Measured properties

In the laboratory, HfB2 (mean coefficient) shows a linear thermal expansion coefficient of 7.5 10⁻⁶/K. According to lab measurements, CaMg0.7Al0.6Si1.7O6 (clinopyroxene, mean from room temperature, along b) has a linear thermal expansion coefficient of 13.3 10⁻⁶/K. According to lab measurements, Mg2Al4Si5O18 (ceramic, cordierite, 97% dense, 673 K) has a linear thermal expansion coefficient of 2 10⁻⁶/K. In the laboratory, ZnAl2O4 (298 to 773 K) shows a linear thermal expansion coefficient of 8 10⁻⁶/K. According to lab measurements, Lu2(MoO4)3 (orthorhombic, mean linear, 298 to 1073 K) has a linear thermal expansion coefficient of -6.02 10⁻⁶/K. According to lab measurements, Li (200 K) has a linear thermal expansion coefficient of 39.3 10⁻⁶/K. According to lab measurements, CdS (P63mc, wurtzite, along c, 300 K) has a linear thermal expansion coefficient of 3 10⁻⁶/K. According to lab measurements, AlN (mean over a temperature range) has a linear thermal expansion coefficient of 5.6 10⁻⁶/K. According to lab measurements, ZrC (ceramic, mean up to this temperature) has a linear thermal expansion coefficient of 6.1 10⁻⁶/K. According to lab measurements, InP (cubic) has a linear thermal expansion coefficient of 4.5 10⁻⁶/K. In the laboratory, CsI shows a linear thermal expansion coefficient of 47 10⁻⁶/K. In the laboratory, Cu (Fm-3m, fcc, 273 to 373 K) shows a linear thermal expansion coefficient of 16.8 10⁻⁶/K. According to lab measurements, VO2 (M1, along a, 298 to 334 K) has a linear thermal expansion coefficient of 12.11 10⁻⁶/K. According to lab measurements, Zn (500 K) has a linear thermal expansion coefficient of 32 10⁻⁶/K. According to lab measurements, Au (Fm-3m, fcc) has a linear thermal expansion coefficient of 14.16 10⁻⁶/K. In the laboratory, Cd shows a linear thermal expansion coefficient of 29.5 10⁻⁶/K. According to lab measurements, Al2O3 (along a) has a linear thermal expansion coefficient of 8.6 10⁻⁶/K. According to lab measurements, Si3N4 has a linear thermal expansion coefficient of 1.44 10⁻⁶/K. In the laboratory, Pu shows a linear thermal expansion coefficient of 55 10⁻⁶/K. According to lab measurements, CuGaS2 (tetragonal, along a) has a linear thermal expansion coefficient of 11.2 10⁻⁶/K. According to lab measurements, Zn (P63/mmc, hcp, in the basal plane, 273 to 373 K) has a linear thermal expansion coefficient of 14 10⁻⁶/K. In the laboratory, ZnO (along c, 750 K) shows a linear thermal expansion coefficient of 4.9 10⁻⁶/K. According to lab measurements, BeO (ceramic, 99.5% BeO ceramic, 293 to 1273 K) has a linear thermal expansion coefficient of 8.8 10⁻⁶/K. According to lab measurements, Sm2O3 (293 to 1273 K) has a linear thermal expansion coefficient of 10 10⁻⁶/K.